Experimental results

compound, source, linear thermal expansion coefficient [10⁻⁶/K]
"Ru (P63/mmc, hcp, along c, 323 K)", measured, 8.8